As measured, Mn (Im-3m, δ (bcc)) is found to have a melting point of 1518 K.
GeH4 was studied experimentally, and its melting point equals 107.26 K.
As2I4 was studied experimentally, and its melting point equals 410.15 K.
As measured, Ti2O3 (s-B (high-temperature)) is found to have a melting point of 2112 K.
Bi4V2O11 (congruent, from gamma' phase) was studied experimentally, and its melting point equals 1160 K.
Pt (approximate) was studied experimentally, and its melting point equals 2044 K.
TlSe (I4/mcm, tetragonal) was studied experimentally, and its melting point equals 607 K.
U0.4Th0.6O2 was studied experimentally, and its melting point equals 3430 K.
As measured, Fe2SiO4 (Pnma, olivine) is found to have a melting point of 1493 K.
Li (I) was studied experimentally, and its melting point equals 453.7 K.
As measured, Ar (fcc) is found to have a melting point of 83.8 K.
Cu was studied experimentally, and its melting point equals 1360 K.
As measured, WSi2 (I4/mmm, C11b) is found to have a melting point of 2433 K.
Th was studied experimentally, and its melting point equals 2024 K.
As measured, Ca(NO3)2(H2O)4 is found to have a melting point of 313 K.
As measured, Ba (β) is found to have a melting point of 1002 K.
POBr3 was studied experimentally, and its melting point equals 325 K.
As measured, BF3 is found to have a melting point of 144.79 K.
ZnBr2 was studied experimentally, and its melting point equals 675.2 K.
As measured, K2SiO3 is found to have a melting point of 1250 K.
VO2 was studied experimentally, and its melting point equals 1815 K.
As measured, CrSi (incongruent, peritectic) is found to have a melting point of 1730 K.
Cd(NO3)2(H2O)4 was studied experimentally, and its melting point equals 332.7 K.
As measured, LiSCN is found to have a melting point of 550 K.
As measured, UO2 (Fm-3m, CaF2 type) is found to have a melting point of 3133 K.
As measured, Ar (cubic) is found to have a melting point of 83.8 K.
PuF6 was studied experimentally, and its melting point equals 325.15 K.
As measured, Pd0.6Ni0.4 is found to have a melting point of 1519 K.
FeBr2 was studied experimentally, and its melting point equals 962 K.
As measured, Ta2C is found to have a melting point of 3602 K.
KHF2 was studied experimentally, and its melting point equals 512 K.
CO (hexagonal) was studied experimentally, and its melting point equals 68.13 K.